V3O5 (P2/c, low-temperature monoclinic, V(11)-O(31), for V-O, 298 K) by measurement -> bond length 2.0336 Å
Na (Im-3m, bcc, for Na-Na, 293 K) by measurement -> bond length 3.714 Å
ZrH2 (Fm-3m, fluorite, for Zr-H) by measurement -> bond length 2.076 Å
NH4SCN (P21/c, for C-N, 81 K) by measurement -> bond length 1.176 Å
KAl2(Si3AlO10)(OH)2 (C2/c, muscovite, shortest K-O distance, for K-O, 973 K) by measurement -> bond length 2.942 Å
NiSi (Pnma, MnP type, for Ni-Si) by measurement -> bond length 2.29 Å
BiVO4 (I41/amd, dreyerite, zircon type, for Bi-O) by measurement -> bond length 2.41 Å
AmCl3(H2O)6 (for Am-Cl) by measurement -> bond length 2.799 Å
SbO(H2PO4)(H2O) (shortest Sb(III)-O distance, for Sb-O) by measurement -> bond length 1.97 Å
UAuPt4 (F-43m, polycrystal, AuBe5 type, for U-Pt) by measurement -> bond length 3.09 Å
Cr2GeC (P63/mmc, H-phase, for Cr-Cr) by measurement -> bond length 2.69 Å
FeGe2 (for Ge-Ge) by measurement -> bond length 2.59 Å
Ba2As6O11 (average As-O distance, for As-O) by measurement -> bond length 1.787 Å
Hg2(NO2)2 (P21/c, for Hg-Hg) by measurement -> bond length 2.52 Å
MnO2 (Pnma, ramsdellite, pyramidal oxygen, two bonds, for Mn-O) by measurement -> bond length 1.92 Å
FeS2 (Pnnm, marcasite, shorter of two Fe-S distances, for Fe-S) by measurement -> bond length 2.23 Å
Ca0.49Mn0.50Mg0.01CO3 (kutnahorite, A site, mixed Ca/Mn occupancy, disordered, for Ca-O) by measurement -> bond length 2.277 Å
K (Im-3m, bcc, for K-K) by measurement -> bond length 4.5 Å
Na2Pd(CN)4(H2O)3 (second of two Pd environments, for Pd-C) by measurement -> bond length 1.986 Å
NiP2 (C2/c, PdP2 type, one of two bonds, for P-P, 298 K) by measurement -> bond length 2.219 Å
UFe2Si2 (I4/mmm, ThCr2Si2 type, for U-Fe) by measurement -> bond length 3.095 Å
AlSiO3(OH) (mean over octahedral Si site, for Si-O, 298 K) by measurement -> bond length 1.814 Å
Y2O3 (cubic, Y on C2 site, middle of three distances, for Y-O) by measurement -> bond length 2.278 Å
CaMgSi2O6 (mean over SiO4 tetrahedra, for Si-O) by measurement -> bond length 1.635 Å
SrTiO3 (Pm-3m, cubic perovskite, for Ti-O) by measurement -> bond length 1.952 Å
IrSb3 (Im-3, skutterudite, for Ir-Sb, 298 K) by measurement -> bond length 2.62 Å
AlN (P63mc, wurtzite, for Al-N) by measurement -> bond length 1.87 Å
ZrSe3 (P21/m, ZrSe3 type, monoclinic, for Zr-Se) by measurement -> bond length 2.72 Å
KCl (Fm-3m, rocksalt, for K-Cl) by measurement -> bond length 3.145 Å
NaB15 (Imma, average of 4 nearest, for Na-B) by measurement -> bond length 2.551 Å
CsI3 (shorter bond of asymmetric I3- anion, for I-I) by measurement -> bond length 2.83 Å
SnPO3F (one of three inequivalent P-O bonds, for P-O) by measurement -> bond length 1.51 Å